Reported measurements

Measurements on ErBa2Cu3O7 (nominal O7) yield a unit cell of a = 3.81 Å.